Laboratory data

[lab-measured] Cu2MnSn (Heusler, 0 K): saturation moment per atom = 1.03 μB
[lab-measured] Fe2GaO4 (spinel, quenched): saturation moment per atom = 0.679 μB
[lab-measured] Fe90Zr10 (amorphous, average moment per Fe atom): saturation moment per atom = 1.17 μB
[lab-measured] Ni (extrapolated to 0 K, 0 K): saturation moment per atom = 0.606 μB